| compound | thermal conductivity [W/(m K)], lab-measured |
|---|---|
| Al (83 K) | 418 |
| U3Si2 (573 K) | 15 |